Experimental results

Experiment gives ZrF4(H2O)3 (triclinic) a unit cell of a = 5.95 Å, b = 6.96 Å, c = 7.57 Å.
Experiment gives K2CdFe(NO2)6 (J2_1 or related type, cubic) a unit cell of a = 10.17 Å.
Experiments find that MnCo2O4 (Fd-3m, spinel) has a unit cell of a = 8.27 Å.
Experiments find that Mg2SiO4 (wadsleyite (β), hydrous, 1.65 wt% H2O) has a unit cell of a = 5.68 Å, b = 11.55 Å, c = 8.25 Å.
Experiment gives Pd0.913Ti0.087 (Fm-3m, fcc) a unit cell of a = 3.89 Å.
Experiment gives Ca0.27La0.03Al0.62Si11.38N16 (trigonal) a unit cell of a = 7.84 Å, c = 5.7 Å.
Experiments find that MnSiO3 (rhodonite) has a unit cell of c = 6.74 Å.
Experiment gives Tl4PbS3 (α, tetragonal) a unit cell of a = 8.35 Å, c = 12.53 Å.
Experiments find that PdS2 has a unit cell of b = 5.56 Å.
Experiment gives PuBr3 (PuBr3 type) a unit cell of a = 12.62 Å, b = 4.09 Å, c = 9.13 Å.
Experiment gives Pb2SiSe4 (monoclinic) a unit cell of a = 8.57 Å, b = 7.07 Å, c = 13.62 Å.
Experiment gives YbAgGe (P-62m, ZrNiAl type, 298 K) a unit cell of a = 7.05 Å, c = 4.14 Å.
Experiment gives Pu5Os3 (I4/mcm, W5Si3 type) a unit cell of a = 10.88 Å, c = 5.66 Å.
Experiment gives LiTl (powder, β-brass type) a unit cell of a = 3.43 Å.
Experiment gives Li1.02Ni0.5Co0.2Mn0.3O2 (R-3m, powder) a unit cell of a = 2.87 Å, c = 14.25 Å.
Experiments find that Cr5Si3B (P63/mcm, Mn5Si3 type (D88)) has a unit cell of a = 7.06 Å, c = 4.73 Å.
Experiments find that Nb6Sn5 (body-centred orthorhombic) has a unit cell of a = 5.65 Å, b = 9.2 Å, c = 16.82 Å.
Experiments find that VO2 (VO2(B)) has a unit cell of a = 12.03 Å, b = 3.69 Å, c = 6.42 Å.
Experiments find that Si3N4 (β) has a unit cell of a = 7.6 Å.
Experiments find that (ZnS)0.949(CuInS2)0.051 (F-43m, zincblende) has a unit cell of a = 5.42 Å.
Experiment gives HgY (Pm-3m, CsCl type, 298 K) a unit cell of a = 3.68 Å.
Experiment gives MgS (Fm-3m, rock salt, 300 K) a unit cell of a = 5.2 Å.
Experiment gives Lu2S3 (Sb2S3 type) a unit cell of a = 10.41 Å, b = 3.77 Å, c = 10.32 Å.
Experiment gives Hf (293 K) a unit cell of a = 3.19 Å, c = 5.04 Å.